Experimental results

GaP (4.2 K) by measurement -> smallest direct gap 2.89 eV
BaS (Fm-3m, NaCl structure, at X, 2 K) by measurement -> smallest direct gap 3.94 eV
CaO (Fm-3m, NaCl type, direct gap at X point, 2 K) by measurement -> smallest direct gap 6.88 eV
CdO by measurement -> smallest direct gap 2.2 eV
Si (E0' transition) by measurement -> smallest direct gap 3.35 eV
FeSi2 (Cmce, β, n-type, photoconductivity, 300 K) by measurement -> smallest direct gap 0.85 eV
In2S3 (β, optical, 300 K) by measurement -> smallest direct gap 2.0 eV
GaP0.6As0.4 (polycrystal, 1e+17 carriers per cm³, electroreflectance, 300 K) by measurement -> smallest direct gap 2.16 eV